Reported measurements

composition	refractive index (experimental)
(NaAlSiO4)3CaCO3H2O (at 589 nm, cancrinite, natural, 1.77 wt% K2O, along c)	1.501
Ca2MgSi2O7 (P-421m, at 589 nm, åkermanite, synthetic, in the basal plane)	1.632
Na3Ir(SO3)3(NH3)3(H2O)6 (at 589 nm, in the basal plane)	1.57
InSb (at 365 nm, 300 K)	3.51